- Cu (2p3/2, bulk metal, for Cu): core-level binding energy (measured) 933.1 eV
- FeMnO3 (powder, cubic, 2p1/2, for Fe): core-level binding energy (measured) 724.75 eV
- CsF (4d5/2, for Cs): core-level binding energy (measured) 75.6 eV
- CuS (S 2p, for S): core-level binding energy (measured) 162.8 eV
- Lu2O3 (4d5/2, for Lu): core-level binding energy (measured) 196.5 eV
- Eu (4d, doublet not resolved, for Eu): core-level binding energy (measured) 134 eV
- Cu2O (2p3/2, for Cu): core-level binding energy (measured) 932.7 eV
- Lu (5p3/2, for Lu): core-level binding energy (measured) 26.8 eV
- Li2CO3 (Li 1s, for Li): core-level binding energy (measured) 56.5 eV
- Ce (5p1/2, for Ce): core-level binding energy (measured) 19.8 eV
- Zr (2p3/2, for Zr): core-level binding energy (measured) 2223 eV
- CsPbIBr2 (film, α, 3d5/2, undoped, for Br): core-level binding energy (measured) 68.5 eV